As measured, MgFe2O4 (magnesioferrite) is found to have a saturation magnetisation of 0.138 T.

Mn2Ga (I4/mmm, film, D0_22, film on MgO) was studied experimentally, and its saturation magnetisation equals 0.591 T.

Fe86B7C7 (amorphous) was studied experimentally, and its saturation magnetisation equals 1.78 T.

Fe (high-purity iron annealed in hydrogen, saturation induction, 293 K) was studied experimentally, and its saturation magnetisation equals 2.16 T.

Y3Fe4GaO12 (garnet) was studied experimentally, and its saturation magnetisation equals 0.04 T.

As measured, TbFeO3 (weak ferromagnetism of canted antiferromagnet) is found to have a saturation magnetisation of 0.013697 T.

As measured, Ni0.776Fe0.224 (78.5 wt% Ni, quenched from 600 C) is found to have a saturation magnetisation of 1.08 T.

As measured, Fe4N (fcc Fe4N) is found to have a saturation magnetisation of 1.7 T.